Laboratory data

ZrBe2 | measured | density 4.4 g/cm³
NaBePO4 (beryllonite, specific gravity) | measured | density 2.8 g/cm³
HgS (cinnabar, calculated from cell data) | measured | density 8.2 g/cm³
Yb4Sn2S9 (orthorhombic Pmcb) | measured | density 5.6 g/cm³
Al2O3 (alpha, 298 K) | measured | density 4 g/cm³
Tm (293 K) | measured | density 9.3 g/cm³
MgC2 (tetragonal) | measured | density 2.1 g/cm³
Pb (commercially pure, 293 K) | measured | density 11 g/cm³
Ca6(H2O)6Mn9O6(PO4)9(H2O)3 (Cc, robertsite) | measured | density 3.2 g/cm³
Cu2AsO4(OH) (olivenite) | measured | density 4.4 g/cm³
Cu2GeTe3 | measured | density 5.9 g/cm³
CoSi2 (300 K) | measured | density 4.9 g/cm³
Zr0.88Ce0.12O2 (ceramic, tetragonal, sintered) | measured | density 6.2 g/cm³
CuBi2VO6 (namibite) | measured | density 6.8 g/cm³
YVO4 (tetragonal, Nd-doped laser crystal) | measured | density 4.2 g/cm³
Ba6Er2Al4O15 (theoretical full density) | measured | density 5.8 g/cm³